Values from experiment

| composition | thermal conductivity [W/(cm K)], measured |
|---|---|
| SiO2 (quartz, recommended values, high purity, in the basal plane, 100 K) | 0.208 |
| Al2O3 (ceramic, 99 wt% Al2O3 ceramic, 298 K) | 0.314 |